As measured, Be is found to have a density of 1.8 g/cm³.
Cu (native copper, specific gravity) was studied experimentally, and its density equals 8.95 g/cm³.
As measured, Al2Se3 (α, monoclinic) is found to have a density of 3.91 g/cm³.
Si3N4 (Fd-3m, γ (spinel type)) was studied experimentally, and its density equals 4 g/cm³.
As measured, AuCu (P4/mmm, tetra-auricupride) is found to have a density of 15.03 g/cm³.
PbSiO3 (alamosite) was studied experimentally, and its density equals 6.49 g/cm³.
Ba3(MnO4)2 was studied experimentally, and its density equals 5.25 g/cm³.
SrSO4 (Pnma, celestite, calculated from lattice constants) was studied experimentally, and its density equals 3.971 g/cm³.
Al2SiO5 (sillimanite, true density, raw mineral) was studied experimentally, and its density equals 3.23 g/cm³.
CuTmSe2 (P-3, trigonal) was studied experimentally, and its density equals 7.14 g/cm³.
As measured, RhP2 (P21/c, arsenopyrite, 298 K) is found to have a density of 6.12 g/cm³.
CaBr2(H2O)6 (298 K) was studied experimentally, and its density equals 2.3 g/cm³.
CuSO4(H2O)5 (chalcanthite) was studied experimentally, and its density equals 2.3 g/cm³.
Al (mean of various sources) was studied experimentally, and its density equals 2.7 g/cm³.
As measured, Y2O3 (powder, Eu-doped phosphor, true density) is found to have a density of 5.1 g/cm³.
SrTiO3 (tausonite) was studied experimentally, and its density equals 5.12 g/cm³.
Mg (P63/mmc, hcp, very pure, sublimed, 291 K) was studied experimentally, and its density equals 1.739 g/cm³.
As measured, Ti (Im-3m, β, bcc, 1158 K) is found to have a density of 4.35 g/cm³.
Pb(OH)Cl (Pnma, laurionite, calculated from X-ray cell) was studied experimentally, and its density equals 6.14 g/cm³.
AgCuS (Cmcm, stromeyerite, from X-ray cell) was studied experimentally, and its density equals 6.26 g/cm³.
Cu5FeS4 (bornite) was studied experimentally, and its density equals 5.091 g/cm³.
FeCl3C6.87 (stage 1 graphite intercalation compound, HOPG-based, c-axis oriented) was studied experimentally, and its density equals 2.39 g/cm³.
As measured, Ni3P is found to have a density of 7.66 g/cm³.
As measured, Sn2S3 (Pnma, ottemannite, synthetic) is found to have a density of 4.87 g/cm³.